Laboratory data

formula	standard entropy (measured) [J/(mol K)]
Ba2SiO4 (orthorhombic, 298 K)	178
Mn2SiO4 (tephroite, 298 K)	156
B (R-3m, β-B, 298 K)	5.9
Sr(NO2)2 (298 K)	176
K4Fe(CN)6(H2O)3 (monoclinic)	593
Ca2SiO4 (γ (olivine), 298 K)	121
Pb2SiO4 (298 K)	180
Sc (298 K)	35
SrSO4 (orthorhombic)	111
VO2 (298 K)	51
Co(OH)2 (hexagonal, 298 K)	93
BaBr2 (298.15 K)	148
K (Im-3m, Na type (bcc), 298 K)	64
Mg7Si8O22(OH)2 (anthophyllite, 298.15 K)	534
Ca (II, 298 K)	42
HgO (yellow form, 298.15 K)	73